Li2CdSnS4 has a band gap of about 3.26 eV.

The valence and conduction bands of SnCl2 are separated by 3.9 eV.

Pd2Sn is metallic, so its band gap is 0 eV.

NpRh2Sn has a band gap of 0 eV. It is a metal.